## ZrC (293 to 1273 K)
Experimental results
linear thermal expansion coefficient: 6.99 10⁻⁶/K

## Sc (α (hcp), along a)
Experimental results
linear thermal expansion coefficient: 9.3 10⁻⁶/K

## HgS (cinnabar, in the basal plane, 298 K)
Experimental results
linear thermal expansion coefficient: 17.8 10⁻⁶/K

## RbNaCaTh(Si8O20) (tetragonal, along c, 298 K)
Experimental results
linear thermal expansion coefficient: 9.8 10⁻⁶/K

## Al2O3 (hexagonal)
Experimental results
linear thermal expansion coefficient: 7.1 10⁻⁶/K

## Cu (polycrystal, fire-refined tough pitch copper, 99.88% Cu, 293 to 373 K)
Experimental results
linear thermal expansion coefficient: 16.8 10⁻⁶/K

## Al2O3 (ceramic, 99.5% alumina, 298 to 573 K)
Experimental results
linear thermal expansion coefficient: 6.6 10⁻⁶/K

## Zr (P63/mmc, α, hcp, 873 to 973 K)
Experimental results
linear thermal expansion coefficient: 8.91 10⁻⁶/K

## Ti2AlN (along c)
Experimental results
linear thermal expansion coefficient: 9.75 10⁻⁶/K

## Sc2O3 (ceramic, 373 K)
Experimental results
linear thermal expansion coefficient: 6.34 10⁻⁶/K

## BaTiO3
Experimental results
linear thermal expansion coefficient: 13 10⁻⁶/K

## U (polycrystal, 500 K)
Experimental results
linear thermal expansion coefficient: 16.9 10⁻⁶/K